Measured properties

In the laboratory, Ca (Fm-3m, fcc, 298 K) shows a heat capacity of 26.2 J/(mol K).
According to lab measurements, FeO (273 K) has a heat capacity of 50.84 J/(mol K).
In the laboratory, MgB4 (298 K) shows a heat capacity of 70.17 J/(mol K).
In the laboratory, Pt (average specific heat of solid) shows a heat capacity of 25.4 J/(mol K).
According to lab measurements, Th (298 K) has a heat capacity of 26 J/(mol K).
In the laboratory, Yb (298 K) shows a heat capacity of 27 J/(mol K).
In the laboratory, Sb (291 K) shows a heat capacity of 23.9 J/(mol K).
According to lab measurements, Pr (mean over 0-100 C, 273 to 373 K) has a heat capacity of 27.1 J/(mol K).